Researchers measured PF3 (triple point) and found that its melting point is 122 K. Researchers measured Ar (cubic closest-packed) and found that its melting point is 83 K. When Cu2ZnSnS4 (incongruent, peritectic (ZnS + liquid)) is measured, the melting point is 1250 K. Researchers measured HfO2 (midpoint of reported values) and found that its melting point is 3120 K. When AsF3 is measured, the melting point is 265 K. When Ar (solid) is measured, the melting point is 84 K. Researchers measured PbSe and found that its melting point is 1360 K. When AlN (approximate, uncorrected, under moderate nitrogen pressure) is measured, the melting point is 3100 K.